Reported measurements

## Zr (Im-3m, polycrystal, β, higher-energy term of two listed, for Ce, 1153 to 1873 K)
Experimental results
activation energy of diffusion: 74 kcal/mol

## Al (Fm-3m, fcc, 0.50 at% Si, for Si, 738 to 873 K)
Experimental results
activation energy of diffusion: 31 kcal/mol

## Ag0.725Cd0.275 (tracer diffusion in homogeneous alloy; percentages taken as atomic, for Cd, 799 to 1068 K)
Experimental results
activation energy of diffusion: 36 kcal/mol

## CoFe (polycrystal, α, for Co, 1068 to 1218 K)
Experimental results
activation energy of diffusion: 60 kcal/mol

## Cu (for Ni, 1128 to 1328 K)
Experimental results
activation energy of diffusion: 56 kcal/mol

## Cu (for Si, 1073 K)
Experimental results
activation energy of diffusion: 40 kcal/mol

## H2 (solid, self-diffusion, for H2)
Experimental results
activation energy of diffusion: 0.38 kcal/mol

## Ni (low concentration, for H)
Experimental results
activation energy of diffusion: 8.6 kcal/mol

## Na (Im-3m, bcc, for Na, 273 to 368 K)
Experimental results
activation energy of diffusion: 10 kcal/mol

## Co (for Co)
Experimental results
activation energy of diffusion: 68 kcal/mol

## Bi2Te3 (for Sb, 533 to 773 K)
Experimental results
activation energy of diffusion: 24 kcal/mol

## Ni (fcc, for Ni)
Experimental results
activation energy of diffusion: 68 kcal/mol

## Fe0.9944Al0.0056 (for Fe, 1273 to 1523 K)
Experimental results
activation energy of diffusion: 75 kcal/mol

## Ni0.7845Mn0.1708Al0.0447 (for Mn)
Experimental results
activation energy of diffusion: 67 kcal/mol

## KCl (high temperature, for K)
Experimental results
activation energy of diffusion: 43 kcal/mol

## Na0.78WO3 (for Na)
Experimental results
activation energy of diffusion: 52 kcal/mol

## Pu (δ, interdiffusion, 3-9.1 at.% Al, for Al, 623 to 790 K)
Experimental results
activation energy of diffusion: 26 kcal/mol

## Ti (Im-3m, polycrystal, β, lower-energy term of two listed, for V, 1173 to 1818 K)
Experimental results
activation energy of diffusion: 32 kcal/mol

## Ti (polycrystal, β, higher-energy term of two, for Ti, 1173 to 1813 K)
Experimental results
activation energy of diffusion: 60 kcal/mol

## Cu0.883Al0.117 (polycrystal, for Cu, 1073 to 1313 K)
Experimental results
activation energy of diffusion: 47 kcal/mol

## Sn (bct, for Sn, in the basal plane)
Experimental results
activation energy of diffusion: 23 kcal/mol

## Al (fcc, for Al)
Experimental results
activation energy of diffusion: 36 kcal/mol

## Zn (for In, along c, 544 to 686 K)
Experimental results
activation energy of diffusion: 19 kcal/mol

## Cu (for Au)
Experimental results
activation energy of diffusion: 50 kcal/mol